Laboratory data

| formula | formation enthalpy [kJ/mol], experimental |
|---|---|
| PbSiO3 (298 K) | -1147.7 |
| NiSe2 (298.15 K) | -115.5 |
| KHS (298 K) | -265.1 |
| Eu2O3 | -1660 |
| Fe2SiO4 (fayalite, 298 K) | -1479.4 |
| YF3 (YF3 type) | -1720 |
| KF (298 K) | -576.27 |
| NaBH4 (298 K) | -183.3 |
| YbSe (298 K) | -443.9 |
| Cu3Sn (ε) | -30 |
| CdAs2 (tetragonal, 298 K) | -17.5 |
| AlBr3 (298 K) | -526.2 |